Reported measurements

La (hexagonal, heat of sublimation) by measurement -> cohesive energy 102 kcal/mol
Li2O (atomization enthalpy at 298.15 K, 298.15 K) by measurement -> cohesive energy 278.83 kcal/mol